Reported measurements

Cu (for Si, 973 to 1073 K) by measurement -> activation energy of diffusion 40 kcal/mol
Ag0.725Cd0.275 (for Cd, 773 to 1173 K) by measurement -> activation energy of diffusion 35.95 kcal/mol
Fe0.951Mn0.049 (polycrystal, for Fe, 1263 to 1573 K) by measurement -> activation energy of diffusion 60.9 kcal/mol
Pb (for Cd, 423 to 603 K) by measurement -> activation energy of diffusion 21.2 kcal/mol
Co0.7Ni0.3 (for Co) by measurement -> activation energy of diffusion 60.3 kcal/mol
Co0.672Fe0.328 (polycrystal, fcc, for Co, 1333 to 1583 K) by measurement -> activation energy of diffusion 63.3 kcal/mol
Ni (for Co, 1073 to 1273 K) by measurement -> activation energy of diffusion 68.3 kcal/mol
Ag (for Ne) by measurement -> activation energy of diffusion 59.4 kcal/mol